Values from experiment

formula	valence band width (lab-measured) [eV]
Al (occupied bandwidth (Fermi energy))	10.6
GeO2 (full valence band width at half height)	9.6
Al2O3 (R-3c, (0001) face, corundum, approximate total O 2p bandwidth)	8
Cr (approximate, occupied band below Fermi level)	4
InP (Γ1 valence band minimum below valence band top)	11
RbCl	2.3
InSb (F-43m, zincblende, lowest s-like valence band at zone centre, relative to valence band maximum)	11.45
SiO2 (full valence band width at half height)	10.4
GaP (Gamma1 valence band bottom relative to valence band top)	11.8
MoO3 ((010) face)	7
ZrS3 (upper p-like valence band only)	6.1
Xe (solid, 4.2 K)	3
CdF2 (F 2p valence band)	5.2
MgO (approximate value)	5
Si (Gamma1 to valence band top)	12.4
ZrSe3 (ZrSe3 type, upper p-like valence band only)	5.8